## MnAu2 (spiral, metamagnetic)
Experimental results
magnetic order: antiferromagnetic

## Fe0.64Ni0.32Co0.04 (cubic)
Experimental results
magnetic order: ferromagnetic

## MnBr2(H2O)4 (monoclinic)
Experimental results
magnetic order: antiferromagnetic

## SmFeO3 (Pnma, orthorhombic perovskite, Fe sublattice, canted with weak ferromagnetism)
Experimental results
magnetic order: antiferromagnetic

## Mn3Pt (Pm-3m, cubic Cu3Au type, non-collinear)
Experimental results
magnetic order: antiferromagnetic

## Fe4N (perovskite type)
Experimental results
magnetic order: ferromagnetic

## Dy (helimagnetic between 85 and 180 K)
Experimental results
magnetic order: ferromagnetic

## EuS (Fm-3m, rocksalt)
Experimental results
magnetic order: ferromagnetic

## Fe2F5(H2O)2 (powder, 3D frustrated, triangle configuration, 4.2 K)
Experimental results
magnetic order: ferrimagnetic

## Fe (Fm-3m, γ, fcc, stabilised fcc Fe at low temperature)
Experimental results
magnetic order: antiferromagnetic

## GdRu2 (Laves phase)
Experimental results
magnetic order: ferromagnetic

## PtMnGa (F-43m, C1_b half-Heusler)
Experimental results
magnetic order: ferromagnetic

## Mn0.995CoGe1.005 (Pnma, polycrystal, TiNiSi type)
Experimental results
magnetic order: ferromagnetic

## Cr3Te4 (monoclinic)
Experimental results
magnetic order: ferromagnetic

## TbFe2Si2 (I4/mmm, polycrystal, BaAl4 type, Tb sublattice)
Experimental results
magnetic order: antiferromagnetic

## NiO (fcc magnetic-ion lattice)
Experimental results
magnetic order: antiferromagnetic